Measured properties

composition, source, elastic constant C23 [GPa]
"NaAlSi3O8 (low albite, triclinic; x2 parallel to b, x1 perpendicular to b and c)", experimental, 5.5
"FeSiO3 (ferrosilite, 298 K)", experimental, 55
Mn2SiO4 (700 K), experimental, 87
"MgSiO3 (perovskite (orthorhombic), 298 K)", experimental, 139
"Mg (hexagonal, 298 K)", experimental, 22
"Al2O3 (R-3c, sapphire)", experimental, 114
"Mg1.84Fe0.16SiO4 (olivine, 298 K)", experimental, 72
"NH4LiSO4 (II, 285.15 K)", experimental, 23
"FeSiO3 (ferrosilite (orthorhombic pyroxene), 298 K)", experimental, 55